{"formula": "Ni3C", "source": "lab-measured", "density [g/cm³]": 7.9}
{"formula": "VN", "source": "lab-measured", "density [g/cm³]": 6.1}
{"formula": "Tl3PS4 (Pnma, K3PS4 type, X-ray density)", "source": "lab-measured", "density [g/cm³]": 6}
{"formula": "CaSnSi3O9(H2O)2 (Pnna, stokesite, calculated from unit cell)", "source": "lab-measured", "density [g/cm³]": 3.2}
{"formula": "KAlSi3O8 (microcline, specific gravity of mineral)", "source": "lab-measured", "density [g/cm³]": 2.6}
{"formula": "CoAs3 (Im-3, skutterudite)", "source": "lab-measured", "density [g/cm³]": 6.5}
{"formula": "SN (P21/c, polymeric (SN)x, X-ray density)", "source": "lab-measured", "density [g/cm³]": 2.3}
{"formula": "Ca3Fe2(SiO4)3 (andradite, natural gem, from specific gravity)", "source": "lab-measured", "density [g/cm³]": 3.8}
{"formula": "Ca (293 K)", "source": "lab-measured", "density [g/cm³]": 1.6}
{"formula": "Lu (P63/mmc, hcp, 298 K)", "source": "lab-measured", "density [g/cm³]": 9.7}
{"formula": "Tl2SiSe3 (X-ray density)", "source": "lab-measured", "density [g/cm³]": 6.5}
{"formula": "CaCl2(H2O)4 (triclinic)", "source": "lab-measured", "density [g/cm³]": 1.8}